Reported measurements

compound	magnetic order (lab-measured)
Cu2OSeO3 (P213, three-up one-down, with long-period helical modulation)	ferrimagnetic
Cu0.2Co0.8Fe1.8Al0.2O4 (Fd-3m, polycrystal, spinel)	ferrimagnetic
ErTiO3 (polycrystal)	ferrimagnetic
Nd0.5Sr0.5MnO3 (charge-ordered below Neel temperature, ferromagnetic metal above it)	antiferromagnetic